Laboratory data

| compound | thermal conductivity [W/(m K)], lab-measured |
|---|---|
| MgO (ceramic, approximate, 1973 K) | 9.2 |
| Ir | 146 |
| H2 (solid, solid para-H2 with 0.5% ortho, 2.5 K) | 100 |
| AlN (P63mc, ceramic, wurtzite, spark plasma sintered with 2 wt% Sm2O3 additive, 1700 C) | 120 |
| PuO2 (300 K) | 11 |
| Ru (P63/mmc, hcp) | 110 |
| Re (973 K) | 44 |
| Al2O3 (ceramic, 99.5% purity, dense, 298 K) | 29 |
| Al (99.992% Al (AA 1199)) | 234 |
| Fe (α, bcc) | 76 |
| Si (from fitted correlation, 600 K) | 65 |
| Al2O3 (ceramic, density 3.8 g/cm3, 1573 K) | 6 |